Experimental results

As measured, W5Si3 (298 K) is found to have a formation enthalpy of -167 kJ/mol.
PbCO3 (Pnma, cerussite, 298.15 K) was studied experimentally, and its formation enthalpy equals -700 kJ/mol.
As measured, Fe3Al2Si3O12 (almandine, 298 K) is found to have a formation enthalpy of -5276 kJ/mol.
Sc2O3 (cubic) was studied experimentally, and its formation enthalpy equals -1909 kJ/mol.
As measured, HgI2 (298 K) is found to have a formation enthalpy of -105.4 kJ/mol.
NbF5 (298 K) was studied experimentally, and its formation enthalpy equals -1810 kJ/mol.
NbO2 was studied experimentally, and its formation enthalpy equals -794.24 kJ/mol.
As measured, CoBr2 (298 K) is found to have a formation enthalpy of -221 kJ/mol.
As measured, MgH2 (from standard enthalpy of decomposition to metal and H2) is found to have a formation enthalpy of -76 kJ/mol.
As measured, HBO2 (II, monoclinic, 298 K) is found to have a formation enthalpy of -797.5 kJ/mol.
FeMoO4 was studied experimentally, and its formation enthalpy equals -1074 kJ/mol.
CdSe2O5 (298.15 K) was studied experimentally, and its formation enthalpy equals -828 kJ/mol.
As measured, SrO2 (298 K) is found to have a formation enthalpy of -633.4 kJ/mol.
ScPt (298 K) was studied experimentally, and its formation enthalpy equals -209.6 kJ/mol.
La(NO3)3 (298 K) was studied experimentally, and its formation enthalpy equals -1254.4 kJ/mol.
As measured, CrP (relative to red phosphorus, 298 K) is found to have a formation enthalpy of -106.7 kJ/mol.
Gd2(SeO3)3(H2O)8 (amorphous, octahydrate, water content assumed, 298 K) was studied experimentally, and its formation enthalpy equals -5168 kJ/mol.
Yb2(SO4)3(H2O)8 (C2/c, 298 K) was studied experimentally, and its formation enthalpy equals -6260 kJ/mol.
ReCl5 (298 K) was studied experimentally, and its formation enthalpy equals -373 kJ/mol.
As measured, NaH is found to have a formation enthalpy of -56.47 kJ/mol.
As measured, NH4HSO3 (orthorhombic, 298 K) is found to have a formation enthalpy of -769 kJ/mol.
As measured, TiCl3 (R-3, α, BiI3 type) is found to have a formation enthalpy of -691 kJ/mol.
As measured, Se (monoclinic, 298.15 K) is found to have a formation enthalpy of 2.14 kJ/mol.
Al6Si2O13 (mullite, 298 K) was studied experimentally, and its formation enthalpy equals -6780 kJ/mol.
Th(SO4)2 (298 K) was studied experimentally, and its formation enthalpy equals -2518 kJ/mol.
Sc(OH)3 (cubic) was studied experimentally, and its formation enthalpy equals -1376 kJ/mol.
NaOH (298 K) was studied experimentally, and its formation enthalpy equals -425.8 kJ/mol.
As measured, GeO2 (298 K) is found to have a formation enthalpy of -551 kJ/mol.
MoS2 (molybdenite, 298.15 K) was studied experimentally, and its formation enthalpy equals -253.1 kJ/mol.
As measured, NaAlSi2O6 (C2/c, jadeite, 298 K) is found to have a formation enthalpy of -3032.8 kJ/mol.
As measured, KAlSi3O8 (microcline, 298 K) is found to have a formation enthalpy of -3957 kJ/mol.
As measured, FeAl2O4 (hercynite, 298 K) is found to have a formation enthalpy of -1950.5 kJ/mol.